Laboratory data

Tl2AlF5 (Tl2AlF5 type) by measurement -> unit cell a = 7.46 Å, b = 10.06 Å, c = 8.24 Å
Ca2Pb3(PO4)3F (P63/m, fluorphosphohedyphane, apatite structure) by measurement -> unit cell a = 9.64 Å, c = 7.012 Å
CaAl2Si2O8 (anorthite, natural, triclinic, approximately An100) by measurement -> unit cell a = 8.177 Å, b = 12.877 Å
TiO2 (I41/amd, film, anatase, on TiN deposited at 420 C) by measurement -> unit cell a = 3.782 Å, c = 9.524 Å
Ge by measurement -> unit cell a = 5.7 Å
Pb3SO6 (β, monoclinic) by measurement -> unit cell c = 8.036 Å
La3B2N4 (orthorhombic) by measurement -> unit cell b = 6.412 Å
Nb0.44Ti0.56 (cubic, arc-melted, annealed 600-750 C) by measurement -> unit cell a = 3.279 Å
Fe5C2 (χ) by measurement -> unit cell a = 11.59 Å, b = 4.58 Å, c = 5.06 Å
Y0.35Th0.65B6 (cubic) by measurement -> unit cell a = 4.106 Å
ZrMoFe (P63/mmc, polycrystal, C14 Laves) by measurement -> unit cell a = 5.172 Å
Na3CuSnSe4 (alternative monoclinic cell, separate determination) by measurement -> unit cell a = 6.91 Å, b = 10.32 Å, c = 14.8 Å